Laboratory data

In the laboratory, YSr2Cu2.7Fe0.3O7 (relative to alpha-Fe; doublet III, octahedral Fe on Cu(1) site; oxygen content nominal, for Fe, 298 K) shows an isomer shift of 0.13 mm/s.
In the laboratory, FeGe2 (I4/mcm, C16 (CuAl2 type), relative to iron, for Fe, 77 K) shows an isomer shift of 0.47 mm/s.
According to lab measurements, Y0.85Ca0.15SrBaCu2.49Fe0.01(BO3)0.50O5.50 (P4/mmm, relative to iron metal; species G, 12% of spectral area, for Fe, 298 K) has an isomer shift of 0.181 mm/s.
In the laboratory, Fe2(SO4)3 (powder, rhombohedral, against metallic iron, for Fe, 298 K) shows an isomer shift of 0.5 mm/s.
According to lab measurements, Al3Mg1.9Fe0.2AlSi5O18 (cordierite, relative to Fe; channel Fe2+, for Fe, 298 K) has an isomer shift of 1.21 mm/s.
In the laboratory, FeTiH0.9 (β1, relative to metallic Fe, for Fe) shows an isomer shift of 0 mm/s.
According to lab measurements, Fe2O3 (γ (spinel), relative to Fe metal, tetrahedral A site, for Fe, 298 K) has an isomer shift of 0.27 mm/s.
According to lab measurements, Fe5Ge3 (P63/mmc, B8_2, 2c site, relative to iron, for Fe, 520 K) has an isomer shift of 0.11 mm/s.
According to lab measurements, EuFeO3 (powder, vs EuF3, for Eu, 298 K) has an isomer shift of 0.733 mm/s.
According to lab measurements, NaFeGe2O6 (C2/c, powder, pyroxene, monoclinic C2/c, relative to alpha-Fe, for Fe, 300 K) has an isomer shift of 0.4 mm/s.
According to lab measurements, Fe2O3 (α (haematite), relative to natural iron, sextet, for Fe, 300 K) has an isomer shift of 0.3 mm/s.
According to lab measurements, Fe(OH)2 (against alpha-Fe; dispersed on carbon electrode at -1.2 V, in 4 M KOH, for Fe) has an isomer shift of 1.15 mm/s.
According to lab measurements, K2Fe(Fe(CN)6) (Prussian White, relative to bcc Fe; high-spin Fe2+ site bonded to N, for Fe) has an isomer shift of 1.16 mm/s.
In the laboratory, MgSb2O6 (relative to BaSnO3 source, for Sb, 4.2 K) shows an isomer shift of 0.15 mm/s.
According to lab measurements, GdNi2 (61Ni, relative to 15% Cr/Ni alloy, for Ni, 4.2 K) has an isomer shift of -0.01 mm/s.
According to lab measurements, Gd3Fe62B14 (relative to alpha-Fe, subspectrum Fe4, site not assigned, for Fe, 300 K) has an isomer shift of 0.05 mm/s.
According to lab measurements, Fe0.918C0.082 (martensite, against α-Fe; Fe next-nearest neighbour to octahedral C, for Fe, 80 K) has an isomer shift of 0.04 mm/s.
According to lab measurements, Zn2SnO4 (inverse spinel, centre shift including second-order Doppler shift, relative to wurtzite ZnO, site 2 of 3, for Zn) has an isomer shift of -0.0209 mm/s.
In the laboratory, Cu2CoSnSe4 (relative to BaSnO3 source, for Sn) shows an isomer shift of 1.77 mm/s.
In the laboratory, FeCO3 (relative to alpha-Fe, for Fe) shows an isomer shift of 1.38 mm/s.
According to lab measurements, Eu2PdSi3 (against SmF3 source, R1 site, for Eu, 2 K) has an isomer shift of -8.7 mm/s.
In the laboratory, Eu0.94Mo6S8 (relative to EuF3, for Eu, 0.55 K) shows an isomer shift of -11 mm/s.
In the laboratory, Mg2.2Fe2.3Mn0.1Si2.9Al2.4(OH)7.9O10 (chlorite, relative to Fe; octahedral Fe2+, area fraction 0.70, for Fe, 298 K) shows an isomer shift of 1.14 mm/s.
According to lab measurements, EuCl3 (against 151EuF3 source; effective shift from line centroid, for Eu, 78 K) has an isomer shift of 0.083 mm/s.
According to lab measurements, MgFeSiO4 (Pnma, powder, olivine, Fe2+ at M1, against alpha-Fe at room temperature, annealed at 650 C, for Fe, 573 K) has an isomer shift of 0.93 mm/s.
In the laboratory, Fe6(OH)12CO3(H2O)3 (carbonate green rust, Fe(III) doublet D3, relative to alpha-Fe at room temperature, for Fe, 298 K) shows an isomer shift of 0.4 mm/s.
In the laboratory, FeOOH (δ' (feroxyhite), centre shift vs Fe, tetrahedral Fe3+, for Fe, 298 K) shows an isomer shift of 0.4 mm/s.
According to lab measurements, Fe3.2N (ε, against α-iron; Fe with two N neighbours, for Fe, 295 K) has an isomer shift of 0.33 mm/s.
In the laboratory, FeO (relative to sodium nitroprusside (SNP), for Fe) shows an isomer shift of 1.18 mm/s.
In the laboratory, BaFe12O19 (bipyramidal site, relative to alpha-Fe, for Fe) shows an isomer shift of 0.41 mm/s.
According to lab measurements, TeO2 (relative to I-125 in Cu source, for Te) has an isomer shift of 0.72 mm/s.
In the laboratory, FeOOH (goethite (α), relative to alpha-Fe, for Fe, 298 K) shows an isomer shift of 0.35 mm/s.